Reported measurements

SiO2 (amorphous, fused quartz, at 3 GHz, 298 K) was studied experimentally, and its static permittivity equals 3.8.

SrTiO3 (film, at 1 GHz, approximate, epitaxial composition-spread film on LaAlO3) was studied experimentally, and its static permittivity equals 150.

Ca2NdTaO6 (ceramic, at microwave frequency) was studied experimentally, and its static permittivity equals 24.

KH2PO4 (constant strain, in the basal plane) was studied experimentally, and its static permittivity equals 42.

Ho2BaZnO5 (ceramic, at 9.8 GHz) was studied experimentally, and its static permittivity equals 17.2.

TiO2 (10^2 to 10^7 Hz, in the basal plane, 298 K) was studied experimentally, and its static permittivity equals 86.

As measured, Ba2NaNb5O15 (along x, 303 K) is found to have a static permittivity of 246.

As measured, PbMg0.25Mn0.25Ta0.5O3 (ceramic, perovskite, 293 K) is found to have a static permittivity of 600.

As measured, Mg4NbSbO9 (ceramic, ordered corundum-type, at microwave frequencies) is found to have a static permittivity of 10.

As measured, La5CrTi3O15 (ceramic, at 4.8 GHz) is found to have a static permittivity of 34.8.

As measured, Mg2SiO4 (orthorhombic, along c) is found to have a static permittivity of 6.7.

As measured, Ga2O3 (C2/m, β, along perpendicular to (010), 298 K) is found to have a static permittivity of 10.87.